Reported measurements

Experiments find that TiO2 (P42/mnm, rutile, mean over the octahedron, for Ti-O) has a bond length of 1.961 Å.
Experiment gives Se (P3121, grey, hexagonal, for Se-Se, 298 K) a bond length of 2.374 Å.
Experiment gives Xe2SO3F3AsF6 (P21/c, terminal oxygen O(3), for S-O) a bond length of 1.39 Å.
Experiment gives Zn(OH)Cl (Pbca, β, shortest of several distances, for Zn-Cl) a bond length of 2.46 Å.